[measured] Pr2NiO4 (Ruddlesden-Popper, tracer diffusion, oxygen-excess Pr2NiO4+delta, approximate value, for O, 973 K): diffusion coefficient = 6e-08 cm²/s
[measured] Li7Si3 (chemical diffusion coefficient (not self-diffusion), maximum within phase's composition range, for Li, 688 K): diffusion coefficient = 4.4e-05 cm²/s
[measured] SiO2 (amorphous, literature values vary by orders of magnitude with concentration and ambient, for Sb, 1473 K): diffusion coefficient = 1.5e-14 cm²/s
[measured] Ge (approximate value, for Ge, 823 K): diffusion coefficient = 2e-18 cm²/s
[measured] LiMn1.5Ni0.5O4 (spinel, disordered, oxygen-deficient, approximate, for Li, 298 K): diffusion coefficient = 5.1e-10 cm²/s
[measured] BN (P63/mmc, hexagonal, approximate, MOCVD quasi-bulk wafer, for O, along c, 1723 K): diffusion coefficient = 2e-13 cm²/s
[measured] Cu2O (oxygen pressure 0.26 atm, for O, 1353 K): diffusion coefficient = 2.7e-09 cm²/s
[measured] Cr0.37Fe0.63 (α, interdiffusion, for Cr-Fe, 1523 K): diffusion coefficient = 8e-09 cm²/s
[measured] CoFe2O4 (self-diffusion, depends on oxygen pressure, for Co, 1403 K): diffusion coefficient = 3.5e-11 cm²/s
[measured] Ni0.826Cr0.097Al0.077 (ternary interdiffusion, diagonal term CrCr, Ni as solvent, for Cr, 1373 K): diffusion coefficient = 1.26e-10 cm²/s
[measured] AgCl (saturated with PbCl2 (0.63 mol%), for Pb, 542 K): diffusion coefficient = 2.4e-09 cm²/s
[measured] MgO (ceramic, lattice diffusion, doped 5.30 cation% Fe, pO2 1e-3 Pa, for Mg, 1623 K): diffusion coefficient = 1.5e-12 cm²/s
[measured] Fe (chemical diffusion, 0-1.2 at% W, for W, 1603 K): diffusion coefficient = 2.4e-09 cm²/s
[measured] Fe (Fm-3m, austenite, 0.44 wt% C in austenite, for C, 1273 K): diffusion coefficient = 3.2e-07 cm²/s
[measured] Ag (approximate value, for Au, 773 K): diffusion coefficient = 1e-13 cm²/s
[measured] Al (approximate value, for Cu, 773 K): diffusion coefficient = 5e-10 cm²/s